Experimental results

Experiment gives Si (for Cu) a defect level above the valence band of 0.23 eV.
Experiments find that GaAs (F-43m, zincblende, acceptor, for Sn) has a defect level above the valence band of 0.17 eV.
Experiment gives CdTe (acceptor, Sb on Te site, for Sb) a defect level above the valence band of 0.28 eV.
Experiments find that Si (deep donor, for Au) has a defect level above the valence band of 0.35 eV.
Experiment gives Si (donor, ++/+ transition, for vacancy) a defect level above the valence band of 0.13 eV.
Experiments find that GaAs (acceptor, deeper of two levels, for Fe) has a defect level above the valence band of 0.5 eV.
Experiment gives Si (donor, 0/+, substitutional, for Au) a defect level above the valence band of 0.35 eV.
Experiment gives C (diamond, acceptor, substitutional, isolated, for B) a defect level above the valence band of 0.37 eV.
Experiments find that Si (hole trap, Mo in-diffused by vacuum anneal, for Mo) has a defect level above the valence band of 0.29 eV.
Experiment gives GaAs (acceptor, one of five levels, for Cu) a defect level above the valence band of 0.14 eV.
Experiment gives Si (donor (+/0), for interstitial iron-substitutional boron pair) a defect level above the valence band of 0.1 eV.
Experiments find that CuSCN (β, donor impurity band, excess Cu about 9%, weak optical edge, for Cu) has a defect level above the valence band of 1.3 eV.
Experiments find that GaP (acceptor, for Si) has a defect level above the valence band of 0.2 eV.
Experiment gives Ge (acceptor, upper of two levels, for Ni) a defect level above the valence band of 0.44 eV.
Experiments find that Ge (excitation energy in p-type detector material, for Au) has a defect level above the valence band of 0.16 eV.
Experiment gives Ge (acceptor, second of three levels, for Pt) a defect level above the valence band of 0.2 eV.
Experiment gives Si (donor, interstitial Fe, for Fe) a defect level above the valence band of 0.38 eV.
Experiment gives Si (interstitial, for C) a defect level above the valence band of 0.27 eV.
Experiments find that Si (acceptor, thermal activation energy, for Tl) has a defect level above the valence band of 0.26 eV.
Experiment gives Ge (double acceptor, second ionization, for Fe) a defect level above the valence band of 0.47 eV.
Experiment gives Ge (double acceptor, second ionisation level, for Co) a defect level above the valence band of 0.43 eV.
Experiments find that SiC (acceptor, simplified-model analysis, for Be) has a defect level above the valence band of 0.42 eV.
Experiments find that Ge (double acceptor, first level, substitutional, for Zn) has a defect level above the valence band of 0.03 eV.
Experiment gives GaAs (acceptor, substitutional, for Cu) a defect level above the valence band of 0.14 eV.
Experiments find that SiC (3C, acceptor, for B) has a defect level above the valence band of 0.7 eV.
Experiments find that Si (acceptor, thermal ionization energy, for Al) has a defect level above the valence band of 0.067 eV.
Experiments find that Si (acceptor, substitutional, for Zn) has a defect level above the valence band of 0.32 eV.
Experiment gives Si (dominant recombination level, n-type, electron irradiated, for divacancy) a defect level above the valence band of 0.71 eV.
Experiment gives Ge (for Co) a defect level above the valence band of 0.08 eV.
Experiments find that GaAs (acceptor, deep, one of two listed levels, for Cu) has a defect level above the valence band of 0.15 eV.
Experiment gives GaAs (acceptor, for Mn) a defect level above the valence band of 0.11 eV.
Experiment gives SiC (P63mc, 6H, donor, for V) a defect level above the valence band of 1.3 eV.